Reported measurements

Ba2NaNb5O15 (at 633 nm, r23, unclamped (low frequency)) was studied experimentally, and its Pockels coefficient equals 13 pm/V.